Reported measurements

compound & method & isomer shift [mm/s] \\
\hline
K2SnCl6 (relative to SnO2, for Sn) & experiment & 0.45 \\
Eu (against Eu2O3, for Eu, 4.2 K) & experiment & -8.2 \\
Ca2SnS4 (relative to BaSnO3 source at room temperature, for Sn, 77 K) & experiment & 1.14 \\
Eu0.5Y1.5PdSi3 (against SmF3 source, R1 site, for Eu, 2 K) & experiment & -8.2 \\